Experimental results

LuFe4B by measurement -> Curie temperature 580 K
Mn0.89Cu0.11CoGe (P63/mmc, polycrystal, hexagonal Ni2In type, melt-spun ribbon, annealed 800 C 1 h) by measurement -> Curie temperature 234 K
LiFe0.975Ni0.025As (nominal Ni content, Li-deficient) by measurement -> Curie temperature 156 K
Fe3Ge (hexagonal) by measurement -> Curie temperature 640 K
Fe (Im-3m, bcc) by measurement -> Curie temperature 1044 K
LiFe2O3F (spinel) by measurement -> Curie temperature 903 K
Co0.4Zn0.6Fe2O4 (ferrimagnetic Néel point) by measurement -> Curie temperature 322 K
NdCoAsO (P4/nmm, polycrystal, approximate; Co moments order, antiferromagnetic at lower temperature) by measurement -> Curie temperature 75 K
CuFe2O4 by measurement -> Curie temperature 743 K
TbNi0.21Al1.79 by measurement -> Curie temperature 84 K
Ho (antiferromagnetic above, up to the Neel point) by measurement -> Curie temperature 20 K
YFeO3 (weak ferromagnetism of canted antiferromagnet) by measurement -> Curie temperature 643 K
GaV4S8 (R3m, rhombohedral lacunar spinel, onset of cycloidal and ferromagnetic order) by measurement -> Curie temperature 13 K
FeGe (P213, B20, helimagnetic ordering) by measurement -> Curie temperature 278 K
DyGa by measurement -> Curie temperature 116 K
Fe82B10Sc8 (amorphous) by measurement -> Curie temperature 390 K
Ce0.4Pr0.6Al2 (in a field of 19 kOe) by measurement -> Curie temperature 23 K
Li0.5Fe0.5Rh2O4 (spinel) by measurement -> Curie temperature 130 K
Ni52Mn25Ga23 (austenite) by measurement -> Curie temperature 358 K
La0.62Pb0.38MnO3 (approximate) by measurement -> Curie temperature 340 K
La0.67Ba0.22Sr0.11Mn0.9Fe0.1O3 by measurement -> Curie temperature 190 K
Sm0.6Sr0.4MnO3 (minimum of dχ/dT at 8 kHz; ferromagnetic clusters in magnetically inhomogeneous sample) by measurement -> Curie temperature 112 K
U2PtSi3 by measurement -> Curie temperature 8 K
ErAl2 (peak of lambda-type heat capacity anomaly) by measurement -> Curie temperature 10.2 K
Ti8Fe3Ru18B8 by measurement -> Curie temperature 210 K
Ni by measurement -> Curie temperature 631.58 K
(La0.8Ho0.2)2CaMn3O9 by measurement -> Curie temperature 135 K
Cu1.9Cr2Te4 (approximate) by measurement -> Curie temperature 170 K
DyAl2 (Fd-3m, C15) by measurement -> Curie temperature 58 K
Cr2S3 (2D thin layers) by measurement -> Curie temperature 120 K
Pb4Fe2MnWO12 (perovskite, ferrimagnetic) by measurement -> Curie temperature 143 K
Fe0.7Ni0.3 by measurement -> Curie temperature 340 K